Values from experiment

KICl4 (against ZnTe, 127I scale, for I) by measurement -> isomer shift -1.3 mm/s
FeS2 (Pa-3, pyrite, relative to bcc iron, low spin Fe(II), for Fe) by measurement -> isomer shift 0.3 mm/s